| Compound | Forbidden gap (eV) |
|---|---|
| BaGa2SiS6 | 3.75 |
| ReSi1.75 | 0.15 |
| Co3Si | 0 |
| Cd4SiSe6 | 1.95 |
| LaSi5 | 0 |
| PrSi | 0 |